Y3Al5O12 (Nd-doped) by measurement -> heat capacity 350 J/(mol K)
Te (α, 298 K) by measurement -> heat capacity 25.73 J/(mol K)
NaOH (α, 298 K) by measurement -> heat capacity 59.66 J/(mol K)
MnCO3 (rhodochrosite, natural sample, 99.4% Mn on cation site, 298.15 K) by measurement -> heat capacity 80.62 J/(mol K)